Laboratory data

In the laboratory, Sm2BaZnO5 (Pnma, powder, relative to alpha-Fe at 300 K; 57Fe-doped, Fe probably at Sm site, for Fe, 298 K) shows an isomer shift of 0.13 mm/s.

In the laboratory, CaZrTi1.2Nb0.4Fe0.4O7 (polycrystal, zirconolite, relative to metallic iron at 298 K, five-coordinate Fe3+ site, for Fe, 298 K) shows an isomer shift of 0.26 mm/s.

According to lab measurements, Cr0.1Co0.4Zn0.5Fe2O4 (Fd-3m, spinel, against metallic iron, octahedral B site, for Fe, 298 K) has an isomer shift of 0.258 mm/s.

In the laboratory, KAuI4 (relative to Au/Pt source at 4.2 K, for Au, 4.2 K) shows an isomer shift of 0.43 mm/s.

In the laboratory, Sn(SO3F)2 (relative to BaSnO3 source at room temperature, for Sn, 77 K) shows an isomer shift of 4.06 mm/s.

In the laboratory, Cu5FeS4 (bornite, relative to metallic iron, for Fe, 80 K) shows an isomer shift of 0.48 mm/s.

In the laboratory, IBr (relative to ZnTe source, for I) shows an isomer shift of 1.23 mm/s.

According to lab measurements, Pr0.7Ca0.3Mn0.95Fe0.05O3 (Pnma, polycrystal, orthorhombic perovskite, relative to metallic Fe at room temperature, for Fe, 298 K) has an isomer shift of 0.34 mm/s.